Laboratory data

formula & method & Schottky barrier for electrons [eV] \\
\hline
Si (n-type, with VSi2) & experiment & 0.55 \\
SiC (HOPG contact, with C) & experiment & 1.15 \\
SiC (P63mc, (000-1) face, 6H, n-type, C-face, as-deposited contact, with Ag) & experiment & 1.1 \\
GaAs (film, 1e+16 carriers per cm³, MOCVD-grown GaAs, metal deposited in UHV, with Ti) & experiment & 0.83 \\
SiC (P63mc, (0001) face, 6H, Ti contact annealed at 700 C for 60 min, interface possibly reacted, with Ti) & experiment & 1.04 \\
GaAs ((110) face, n-type, cleaved in air, as deposited, with Au, 298 K) & experiment & 0.83 \\
GaN (film, 1e+18 carriers per cm³, effective barrier, n+ GaN, additional (NH4)2S treatment, with Pt) & experiment & 0.58 \\
Ga2O3 (C2/m, β, Si-doped layer, ideality factor 1.07, with Ni) & experiment & 1.3 \\
GaAs ((100) face, 3e+15 carriers per cm³, n-type, thick Ga film, with Ga) & experiment & 0.99 \\
CdS (vacuum cleaved, with Cu, 300 K) & experiment & 0.36 \\
GaN (n-type, ion sputtered and annealed, with Au) & experiment & 1.32 \\
GaSb (n-type, with Au, 300 K) & experiment & 0.61 \\